Laboratory data

[lab-measured] Ni (Fm-3m, fcc): Grüneisen parameter = 2.1
[lab-measured] RbBr (Fm-3m, NaCl structure): Grüneisen parameter = 1.4
[lab-measured] Kr (solid, 66 K): Grüneisen parameter = 2.8
[lab-measured] TlCl (Pm-3m, CsCl type, 300 K): Grüneisen parameter = 2.5
[lab-measured] MnO (Fm-3m, rock salt, 280 K): Grüneisen parameter = 1.5
[lab-measured] Mg2SiO4 (Pnma, olivine, from measured expansion, bulk modulus and heat capacity, 298 K): Grüneisen parameter = 1.2
[lab-measured] K (bcc, from expansion, compressibility and heat capacity, 298 K): Grüneisen parameter = 1.3
[lab-measured] PbI2 (P-3m1, CdI2 type, from expansion, Hill bulk modulus and heat capacity, 298 K): Grüneisen parameter = 1.5